Band gap
- TlMo₆S₈: 0 eV
- TlS₂: 1.4 eV